Values from experiment

| formula | density [g/cm³], experimental |
|---|---|
| BaBe2Si2O7 (barylite) | 4 |
| La3S4 | 5.4 |
| Ni (film, electroplated, over 99% Ni) | 8.9 |
| Ni2P | 7.3 |
| HgS (cinnabar, approximate, 298 K) | 8.2 |
| NaCN (Fm-3m, cubic, NaCl type (NaCN I), 293 K) | 1.6 |
| PbZnVO4(OH) (descloizite) | 6.2 |
| Ba(ClO3)2(H2O) (C2/c, monoclinic) | 3.2 |
| Mo2C (hexagonal, theoretical density) | 9.2 |
| Rh (printed as specific gravity) | 12 |
| Be (fibre) | 1.8 |
| Nd (α, dhcp, 293 K) | 7 |
| Bi (given as relative density) | 9.8 |
| SiO2 (quartz, from specific gravity) | 2.6 |
| Be2GeO4 (R-3) | 3.9 |
| ZnHg3S2Cl4 (calculated from X-ray cell) | 5.9 |
| PbS (galena, given as specific gravity) | 7.5 |
| HgS (P3121, α, hexagonal) | 8.2 |
| HfC (fcc) | 12 |
| AlN (P63mc, wurtzite) | 3.3 |
| VO2 (P21/c, monoclinic, X-ray density) | 4.7 |
| Co (P63/mmc, ε, Mg type) | 8.9 |
| Cs6Sn2Te6 (monoclinic, calculated from lattice parameters, 223 K) | 4.7 |
| Zn (hcp, 293 K) | 7.1 |